| composition | bond length [Å], experimental |
|---|---|
| PbFCl (PbFCl type, for Pb-F) | 2.5 |
| UO2(NO3)2(H2O)6 (water 3, H2, for O-H) | 0.87 |